Values from experiment

composition	superconducting temperature (experimental) [K]
CTa2 (L'3)	3.3
La0.1Ce0.1Pr0.2Nd0.3Sm0.3O0.5F0.5BiS2 (P4/nmm, layered P4/nmm)	4.9
SrTiO3 (n-type, Nb-doped, highest reported value)	0.43
Zn (bulk, at one atmosphere)	0.85
Nb3Au (Pm-3n, A15, highest among annealed samples)	11
Re (bulk, at one atmosphere)	1.7
Zr (ω)	0.72
OsReY (P63/mmc, C14)	2
YBa2Cu3O6.89 (optimally doped)	95
Bi0.019In0.981	3.9
Rb0.33WO3 (onset, acid-etched sample)	7.7
Al (film, deposited on cold substrate)	3.3